Measured properties

In the laboratory, Ru (along c, 800 K) shows a linear thermal expansion coefficient of 11.5 10⁻⁶/K. According to lab measurements, Bi (along c, 500 K) has a linear thermal expansion coefficient of 16.4 10⁻⁶/K.